Laboratory data

Fe3B7O13Br (trigonal boracite, site C, for Fe, 17.5 K) was studied experimentally, and its hyperfine field equals 22.1 kOe.
FeGe (C2/m, monoclinic (CoGe type), 2c site, for Fe, 20 K) was studied experimentally, and its hyperfine field equals 120.2 kOe.
As measured, Na2MnFeF7 (Fe site 2, for Fe, 74 K) is found to have a hyperfine field of 374 kOe.
As measured, EuO (151Eu, Eu2+, for Eu, 4 K) is found to have a hyperfine field of 300 kOe.
As measured, Ca0.9Y2.1Sn0.9Fe4.1O12 (garnet, octahedral a site, for Sn, 77 K) is found to have a hyperfine field of 135 kOe.
As measured, Fe81P6B13 (amorphous, average over field distribution, for Fe, 300 K) is found to have a hyperfine field of 263 kOe.
As measured, Fe2Hf (site with 0 deg between hyperfine field and [111], for Fe, 300 K) is found to have a hyperfine field of 176 kOe.
Li0.5Fe2.5O4 (tetrahedral site, for Fe, 298 K) was studied experimentally, and its hyperfine field equals 501 kOe.
As measured, Co2FeAl (Co site, low temperature, field is negative, for Co) is found to have a hyperfine field of 194 kOe.
As measured, Fe3(PO4)2(OH)3(H2O)5 (ferristrunzite, Fe3+ at Fe(2) or Fe(1) site, component S2, most probable field, for Fe, 4.2 K) is found to have a hyperfine field of 481 kOe.
As measured, CrBr3 (center of quadrupole triplet, for Cr, 0 K) is found to have a hyperfine field of 241.46 kOe.
As measured, Ca2Fe2O5 (tetrahedral site, for Fe, 295 K) is found to have a hyperfine field of 429 kOe.